Values from experiment

Ni0.946Mo0.054 (293 K) by measurement -> density 9.1 g/cm³
Na2ZnGe2Se6 (tetragonal, X-ray density) by measurement -> density 4.303 g/cm³
Fe (α, bcc, 298 K) by measurement -> density 7.87 g/cm³
Y2BaCuO5 (Pnma, X-ray density) by measurement -> density 6.22 g/cm³
CuHo3SnS7 (hexagonal) by measurement -> density 6.01 g/cm³
HgS (cinnabar, 298 K) by measurement -> density 8.187 g/cm³
Al (fcc) by measurement -> density 2.7 g/cm³
Mg3(PO4)2(H2O)8 (C2/m, bobierrite) by measurement -> density 2.195 g/cm³
Cd3Mn2Ge3O12 (garnet) by measurement -> density 6.162 g/cm³
Cu2Al2(AsO4)2(OH)4(H2O) (luetheite, X-ray density) by measurement -> density 4.4 g/cm³
Pb4Al2(SiO3)7 (plumalsite) by measurement -> density 4.38 g/cm³
RuS2 (laurite) by measurement -> density 6.248 g/cm³
Pu (δ (fcc), phase stable at 310-452 C) by measurement -> density 15.9 g/cm³
Ta2O5 by measurement -> density 8.311 g/cm³
W18O49 (monoclinic, X-ray density) by measurement -> density 7.78 g/cm³
Sm3Ga5O12 (Ia-3d, garnet, cubic, 293 K) by measurement -> density 6.857 g/cm³